| composition | static permittivity, measured |
|---|---|
| Ba0.5Ca0.5Sc0.5Nb0.5O3 (ceramic, microwave) | 46.9 |
| HfO2 (film, approximate, gate dielectric film) | 17 |
| Al2O3 (at 1 MHz, approximate value, 298 K) | 10 |
| Ca3Ti2O7 (ceramic, at microwave frequency) | 46 |